VI2 (P-3m1, CdI2 type) | experimental | magnetic order antiferromagnetic
(MnCl)LaNb2O7 (polycrystal) | experimental | magnetic order antiferromagnetic
Er (conical, helical basal plane component) | experimental | magnetic order ferromagnetic
DyRu4B4 (body-centered tetragonal) | experimental | magnetic order ferromagnetic
DyFeO3 | experimental | magnetic order antiferromagnetic
Cu2MnGa (Heusler, ordered) | experimental | magnetic order ferromagnetic
TbCuAl (Fe2P type) | experimental | magnetic order ferromagnetic
CrAu4 (I4/m, Ni4Mo type, ordered) | experimental | magnetic order antiferromagnetic